## Bi2Sr2CaCu2O8 (film, 2212, zero resistance, 1000 A thick film)
Experimental results
superconducting temperature: 87.1 K

## La (double hcp (α))
Experimental results
superconducting temperature: 4.9 K

## Y0.6Pr0.4Ba2Cu3O7 (ceramic, orthorhombic, nominal O7)
Experimental results
superconducting temperature: 36 K

## HgBa2CaCu2O6 (P4/mmm, Hg-1212)
Experimental results
superconducting temperature: 123 K

## Cd (hexagonal)
Experimental results
superconducting temperature: 0.519 K

## Mo2C (α, orthorhombic, onset; nominal composition Mo0.65C0.35)
Experimental results
superconducting temperature: 4.05 K

## YbBa2Cu3O7 (Yb-123, highest reported, nominal oxygen content)
Experimental results
superconducting temperature: 89 K

## NbSe2 (2H)
Experimental results
superconducting temperature: 7.25 K